formula	formation enthalpy (experimental) [kJ/mol]
LiPb (ζ)	-61.2